Laboratory data

Measurements on La0.6Sr0.4Mn0.8Fe0.1Cr0.1O3 yield a Curie temperature of 212 K. By experiment, one obtains for CsFeF3 (hexagonal BaTiO3 type (6H), ferrimagnetic) a Curie temperature of 60 K. Measurements on Cs0.75Cr1.125(Cr(CN)6)(H2O)5 yield a Curie temperature of 190 K. Measurements on K2Cr8O16 (I4/m, hollandite) yield a Curie temperature of 180 K. Measurements on LaFe11.06Co0.86Si1.08 (approximate) yield a Curie temperature of 276 K. By experiment, one obtains for Sc3In (from high-field data) a Curie temperature of 7.5 K. By experiment, one obtains for Pd0.9571Ni0.0429 a Curie temperature of 59 K. By experiment, one obtains for Ni3Pt (Pm-3m, L1_2 (Cu3Au type), ordered state, approximate) a Curie temperature of 288 K. Measurements on UGaPt (P-62m, Fe2P type) yield a Curie temperature of 68 K. By experiment, one obtains for Gd a Curie temperature of 293 K. Measurements on Ho (ferro- or ferrimagnetic to antiferromagnetic transition on heating) yield a Curie temperature of 20 K. Measurements on CrO2 (rutile type) yield a Curie temperature of 386 K. By experiment, one obtains for Sm3Fe5O12 a Curie temperature of 578 K. Measurements on ErRh4B4 (Er ordering, at reentrant transition) yield a Curie temperature of 1 K. Measurements on Ni0.975Co0.025 yield a Curie temperature of 665 K. By experiment, one obtains for FePt (P4/mmm, CuAu type, atomically ordered) a Curie temperature of 750 K. Measurements on MnPt3 (Pm-3m, Cu3Au type) yield a Curie temperature of 390 K. Measurements on Er (conical ferromagnetic to square wave transition) yield a Curie temperature of 20 K. By experiment, one obtains for LiMg0.5Mn1.5O4 a Curie temperature of 38 K. By experiment, one obtains for NiZrF6(H2O)6 (trigonal, NiSnCl6(H2O)6 type) a Curie temperature of 0.16 K. By experiment, one obtains for Tb5Si2Ge2 (M) a Curie temperature of 112 K. By experiment, one obtains for Ni50Mn30Ga20 (approximate; coincides with martensite-austenite transition on heating) a Curie temperature of 370 K. By experiment, one obtains for BaFe12O19 a Curie temperature of 738 K. By experiment, one obtains for ZnSiAs2 (I-42d, chalcopyrite, doped with 2 wt% Mn, magnetically inhomogeneous, in 50 kOe) a Curie temperature of 337 K.